Values from experiment

## Zr (Im-3m, β (A2, cI2), for Zr-Zr, 1135 K)
Lab-measured results
bond length: 3.125 Å

## KHCO3 (shortest of several distances, for C-O)
Lab-measured results
bond length: 1.257 Å

## MnTe (F-43m, zincblende, for Mn-Te)
Lab-measured results
bond length: 2.75 Å

## Nd0.5Ca0.1Sr0.4MnO3 (Imma, powder, orthorhombic perovskite, for Mn-O, 298 K)
Lab-measured results
bond length: 1.931 Å

## SrCuO2 (Cu1-O1 distance in double chains, for Cu-O)
Lab-measured results
bond length: 1.91 Å

## ZnCr2S4 (Fd-3m, spinel, tetrahedral site, for Zn-S)
Lab-measured results
bond length: 2.325 Å

## Cs2(Pt(CN)4)(FHF)0.23 (I4/mcm, intrachain, for Pt-Pt)
Lab-measured results
bond length: 2.872 Å

## NaNO2 (for N-O, 423 K)
Lab-measured results
bond length: 1.236 Å